By experiment, one obtains for Ti0.5506Nb0.3494Al0.1 (annealed 1050 C and water quenched) a superconducting temperature of 6.2 K.

Measurements on SnTa3 yield a superconducting temperature of 6.2 K.

By experiment, one obtains for Nb3Ge (Pm-3n, A15, equilibrium bulk) a superconducting temperature of 6 K.

Measurements on AuTl2 (I4/mcm, C16) yield a superconducting temperature of 4.2 K.

By experiment, one obtains for Tl2Ba2Ca2Cu3O10 (pseudo-tetragonal, approximate value) a superconducting temperature of 130 K.

By experiment, one obtains for YBa2Cu3O6.5 (approximate) a superconducting temperature of 45 K.

By experiment, one obtains for DyBa2Cu3O7 (zero resistance) a superconducting temperature of 91 K.

By experiment, one obtains for Mo77.5Si10B12.5 (amorphous) a superconducting temperature of 7 K.

By experiment, one obtains for B2Ir3Th (hP6 (CaCu5)) a superconducting temperature of 2.1 K.

By experiment, one obtains for Th (Fm-3m, fcc) a superconducting temperature of 1.4 K.

By experiment, one obtains for Mo6Se7Br a superconducting temperature of 7.1 K.

By experiment, one obtains for Eu0.5Ca0.5RbFe4As4 (P4/mmm, polycrystal, 1144-type, approximate onset of diamagnetism) a superconducting temperature of 36 K.

Measurements on Tl2CaBa2Cu2O8 (2122, onset, as-grown flux crystal, slow-cooled) yield a superconducting temperature of 110 K.

By experiment, one obtains for ZrRuP (hexagonal ZrRuSi type, onset) a superconducting temperature of 13 K.

By experiment, one obtains for YBa2(Cu0.933Fe0.067)3O7 (ceramic, oxygen content 7-y) a superconducting temperature of 39 K.

By experiment, one obtains for Hg (α (rhombohedral)) a superconducting temperature of 4.2 K.